composition	core-level binding energy (lab-measured) [eV]
As (3d, unresolved doublet, for As)	41.7
GaN (film, (0001) face, N 1s, p-type Mg-doped, uncleaned surface, not charge-corrected (C 1s at 284.1 eV), for N)	396.4
FeS2 (Pa-3, powder, pyrite, sulfide component, line not stated; surface oxidised in Na2CO3 solution, for Fe)	706.5
Tl2Ba2Ca2Cu3O10 (3d3/2, for Ba)	794.6